formula	unit cell (experimental)
U2N3 (Ia-3, Sc2O3 type)	a = 10.67 Å
Ni(OH)1.62Cl0.38 (P-3m1, C6 type)	a = 3.16 Å, c = 5.44 Å
SnBr2 (orthorhombic)	a = 8.39 Å, b = 4.24 Å, c = 10.52 Å
Cd6Yb (1/1 cubic approximant)	a = 15.64 Å
BC4N (cubic)	a = 3.58 Å
MnBr2 (P-3m1, CdI2 type)	c = 6.27 Å
GdNi0.8Ga0.2 (α-ITl type)	a = 3.78 Å, b = 10.39 Å, c = 4.3 Å
EuRu4Sb12 (Im-3, filled skutterudite)	a = 9.28 Å
SnNbS3 (orthorhombic)	b = 5.75 Å
Li4SnS4 (orthorhombic, 100 K)	a = 13.81 Å, b = 7.96 Å, c = 6.37 Å
PbZr0.4Ti0.6O3 (film, tetragonal, thicker epitaxial films on SrTiO3 (100), in-plane, derived from measured spacings)	a = 4.05 Å
YbTe (Fm-3m, NaCl type, 298 K)	a = 6.36 Å
Ca(UO2)6O4(OH)6(H2O)8 (becquerelite)	a = 13.84 Å, b = 12.38 Å, c = 14.92 Å
Pb2SnO4 (tetragonal)	a = 8.74 Å, c = 6.31 Å
Yb2Ni3B6 (298 K)	c = 3.44 Å
Ti8O15 (β, triclinic, nonconventional body-centred cell, 298 K)	a = 5.53 Å, b = 7.13 Å, c = 44.06 Å
Pb21Cu20Cl42(OH)40(H2O)6 (I4/mmm, cumengeite)	a = 15.1 Å, c = 24.49 Å
(UO2)(SO4) (β)	a = 6.76 Å, b = 5.71 Å, c = 12.82 Å
Ce0.5Y0.5PdAl (P-62m, ZrNiAl type, phase 2 of two coexisting isostructural phases, nominal composition, high-temperature setup, 298 K)	a = 7.2 Å, c = 4.15 Å
AlPO4(H2O)2 (metavariscite)	a = 5.18 Å, b = 9.51 Å, c = 8.45 Å
PbTiO3 (P4mm, powder, tetragonal, 300 K)	a = 3.9 Å, c = 4.15 Å
Tb2CoGa8 (P4/mmm, Ho2CoGa8 type)	a = 4.23 Å, c = 11.01 Å
NaBr (Fm-3m, rock-salt, 298 K)	a = 5.97 Å
La0.95Sr0.05GaO3 (orthorhombic)	a = 5.52 Å, b = 5.49 Å, c = 7.77 Å
GaPO4 (P3121, α-quartz structure, 173 K)	a = 4.87 Å, c = 11.03 Å
Sb5O7I (6MA1 (delta))	a = 6.77 Å, b = 38.6 Å, c = 13.4 Å
Ag3Sn (close-packed hexagonal)	a = 2.98 Å
Na3Li3In2F12 (Ia-3d, garnet)	a = 12.69 Å
UPb3 (Pm-3m, AuCu3 type)	a = 4.78 Å
GdH3 (hexagonal (hcp metal sublattice))	a = 3.75 Å, c = 6.69 Å
K2Pd(OH)4	a = 5.56 Å, b = 6.95 Å, c = 6.76 Å
LiMgP (antifluorite type)	a = 6.02 Å